By experiment, one obtains for La0.6Sr0.3Ba0.1MnO3 a Curie temperature of 358 K.